Researchers measured MgF2 (in the basal plane) and found that its linear thermal expansion coefficient is 8.5 10⁻⁶/K.
When SiC (β, 500 K) is measured, the linear thermal expansion coefficient is 3.92 10⁻⁶/K.